Laboratory data

formula	superconducting temperature (experimental) [K]
BaPbO3 (oxygen-deficient, n-type)	0.4
NbO (NaCl type with ordered vacancies, broad transition)	1.2
Be (amorphous)	9
La1.83Sr0.17CuO4 (approximate, maximum at optimal hole doping)	40
Ga (amorphous, film, deposited in oxygen, tentative phase assignment)	8.4
MgB2 (polycrystal, 1.4 wt% O in starting boron, hot pressed at 30 MPa, 900 C)	37
URu2Si2 (I4/mmm, ThCr2Si2 type)	1.3
V3(Ga0.975Bi0.025) (Pm-3n, Cr3Si type)	15
EuBa2Cu3O6S (tetragonal, nominal, one O replaced by S)	85
Ti0.415V0.585	7.5
URu2Si2 (I4/mmm, body-centred tetragonal, approximate)	1.2
Tl2Ba2CuO6 (Tl2201, maximum, at optimum oxygen content)	90
HgBa2CuO4 (tetragonal, 1201)	95
YBa2Cu3O6.85	92
Rb2KC60 (fcc, sample No. 1 of same nominal composition)	24
UCoGe (Pnma, TiNiSi type)	0.8